{"formula": "CdCr2O4 (Fd-3m, spinel)", "source": "experimental", "unit cell": "a = 8.567 Å"}
{"formula": "Os (hP2)", "source": "experimental", "unit cell": "a = 2.74 Å"}
{"formula": "Cs3Ta5O14 (orthorhombic)", "source": "experimental", "unit cell": "b = 7.429 Å"}
{"formula": "Mg3Si4O10(OH)2 (talc)", "source": "experimental", "unit cell": "a = 5.29 Å, b = 9.18 Å, c = 9.5 Å"}